Values from experiment

LuOCl (298 K) by measurement -> formation enthalpy -990 kJ/mol
NaOH (298 K) by measurement -> formation enthalpy -426.35 kJ/mol
MnP3 (relative to white phosphorus, 298 K) by measurement -> formation enthalpy -174.1 kJ/mol
K2WO4 by measurement -> formation enthalpy -1581 kJ/mol